Laboratory data

Task: give the experimental result for CsFe(SeO4)2(H2O)12 (at 589 nm, alum).
Answer: refractive index 1.5116

Task: give the experimental result for MgSO4(H2O)7 (at 486.1 nm, epsomite, middle principal value).
Answer: refractive index 1.4607

Q: What refractive index has been measured for CaS2O3(H2O)6 (P-1, at 589 nm, triclinic, middle principal value)?
A: 1.56.

Q: What refractive index has been measured for ZnS (at 400 nm, cubic -43m)?
A: 2.52.

Task: give the experimental result for CuCl (at 632 nm).
Answer: refractive index 1.96

Q: What refractive index has been measured for (CaO)3(Fe2O3)(CaCl2)(H2O)10 (at 589 nm, in the basal plane)?
A: 1.607.

Task: give the experimental result for MnSn(BO3)2 (R-3, at 589 nm, tusionite, dolomite type, in the basal plane).
Answer: refractive index 1.854

Task: give the experimental result for MnCO3 (R-3c, at 589 nm, rhodochrosite, along c).
Answer: refractive index 1.6

Q: What refractive index has been measured for BaMg2LiAl3(SiO3)4(OH)8 (at 589 nm, balipholite, least principal value)?
A: 1.581.

Task: give the experimental result for Na2Ca2Si9Al6O30(H2O)8 (at 589 nm, least principal value).
Answer: refractive index 1.5073

Task: give the experimental result for SiO2 (at 589 nm, coesite, mean of the principal indices).
Answer: refractive index 1.59

Q: What refractive index has been measured for As2Se3 (at 100000 nm, along c)?
A: 2.7.